Laboratory data

H3PO4 (monoclinic) | measured | formation enthalpy -1279 kJ/mol
CaCrO4 (298 K) | measured | formation enthalpy -1379.1 kJ/mol
CdSO4 (298 K) | measured | formation enthalpy -933.4 kJ/mol
In2Se3 (hexagonal) | measured | formation enthalpy -326 kJ/mol
PuP (298 K) | measured | formation enthalpy -318 kJ/mol
MgZn2 (P63/mmc, MgZn2 type (C14), 298 K) | measured | formation enthalpy -32.7 kJ/mol
IrS2 (298 K) | measured | formation enthalpy -144.8 kJ/mol
Be2SiO4 (298 K) | measured | formation enthalpy -2145.6 kJ/mol
N2H5Br (solid, 298 K) | measured | formation enthalpy -155.6 kJ/mol
HfB2 (hexagonal) | measured | formation enthalpy -336.2 kJ/mol
RbCl (Fm-3m, NaCl type) | measured | formation enthalpy -435 kJ/mol
FeAl2O4 (hercynite, 298 K) | measured | formation enthalpy -1947.7 kJ/mol
AgCl (298 K) | measured | formation enthalpy -126.83 kJ/mol
K2O2 (298 K) | measured | formation enthalpy -495.34 kJ/mol
MnCl2(H2O) (298 K) | measured | formation enthalpy -789.9 kJ/mol
SiO2 (high cristobalite, 298 K) | measured | formation enthalpy -905.5 kJ/mol